Reported measurements

Cs2CuBr4 (powder, along a, 275 K) was studied experimentally, and its linear thermal expansion coefficient equals 29.7 10⁻⁶/K.
As measured, BN (cubic, 300 K) is found to have a linear thermal expansion coefficient of 1.2 10⁻⁶/K.
As measured, U (α, along b, 500 K) is found to have a linear thermal expansion coefficient of -3 10⁻⁶/K.
As measured, LiAlSiO4 (eucryptite, in the basal plane) is found to have a linear thermal expansion coefficient of 7.8 10⁻⁶/K.
YBa2Cu3O6.92 (along b, 293 K) was studied experimentally, and its linear thermal expansion coefficient equals 10 10⁻⁶/K.
Mg2Al4Si5O18 (polycrystal, cordierite, 373 to 473 K) was studied experimentally, and its linear thermal expansion coefficient equals 0.6 10⁻⁶/K.
SrHfO3 (polycrystal, perovskite type, average linear, 300 to 1100 K) was studied experimentally, and its linear thermal expansion coefficient equals 11.3 10⁻⁶/K.
As measured, ZrO2 (ceramic, 293 to 1273 K) is found to have a linear thermal expansion coefficient of 7.6 10⁻⁶/K.
Al2O3 (R-3c, ceramic, α, 99.5% pure, not fully dense (3.87 g/cm3), 298 to 673 K) was studied experimentally, and its linear thermal expansion coefficient equals 7.6 10⁻⁶/K.
As measured, V2AlC (average over a and c axes) is found to have a linear thermal expansion coefficient of 9.4 10⁻⁶/K.
LaMn0.7Co0.3O3 was studied experimentally, and its linear thermal expansion coefficient equals 12.5 10⁻⁶/K.
As measured, Xe (solid, 12 K) is found to have a linear thermal expansion coefficient of 43 10⁻⁶/K.
YBa2Cu3O7 (oxygen content 7-x, along a) was studied experimentally, and its linear thermal expansion coefficient equals 12 10⁻⁶/K.
CsI (undoped) was studied experimentally, and its linear thermal expansion coefficient equals 49 10⁻⁶/K.
RuO2 (tetragonal, along c, 298 K) was studied experimentally, and its linear thermal expansion coefficient equals -1.36 10⁻⁶/K.
As measured, Si (substrate, approximate) is found to have a linear thermal expansion coefficient of 2.6 10⁻⁶/K.